BaF2 (cubic, 298 K) by measurement -> density 4.9 g/cm³
LaGaO3 (perovskite, from unit-cell volume) by measurement -> density 7.2 g/cm³
Sb (hexagonal, 293 K) by measurement -> density 6.7 g/cm³
SiO2 (amorphous, film, thermal oxide) by measurement -> density 2.2 g/cm³
Fe (hot-rolled) by measurement -> density 7.9 g/cm³
Fe3Al2Si3O12 (almandite garnet, given as specific gravity) by measurement -> density 4.3 g/cm³
BaUO3 (perovskite type) by measurement -> density 8.3 g/cm³
CuNH4MoS4 (I-4, powder, tetragonal, X-ray density) by measurement -> density 2.9 g/cm³
Cr2(NH3)9(H2O)(OH)Cl5(H2O)3 (C2/c) by measurement -> density 1.5 g/cm³
Pb(Ni0.33Nb0.67)O3 (perovskite-type) by measurement -> density 8.6 g/cm³
Sb2O3 (specific gravity) by measurement -> density 5.6 g/cm³
K2Cr2O7 (triclinic) by measurement -> density 2.7 g/cm³